composition	formation enthalpy (measured) [kJ/mol]
Cr2O3	-1132.7
Nb2O5	-1945.4